formula & method & Grüneisen parameter \\
\hline
Te (thermodynamic) & experiment & 1.28 \\
Cr (Im-3m, bcc) & experiment & 0.94 \\
GeO2 (P42/mnm, rutile, thermal, from Hill average bulk modulus, 293 K) & experiment & 1.166 \\
Pt (Fm-3m, fcc) & experiment & 2.56 \\
Pd (Fm-3m, fcc, 293 K) & experiment & 2.4 \\
NaI (283 K) & experiment & 1.71 \\
NaI & experiment & 1.59 \\
Pb & experiment & 2.74 \\
Te (298 K) & experiment & 1.28 \\
Ba (Im-3m, bcc) & experiment & 0.86 \\
CsCl (Pm-3m, CsCl type, 293 K) & experiment & 2.027 \\
NaCl (800 K) & experiment & 1.76 \\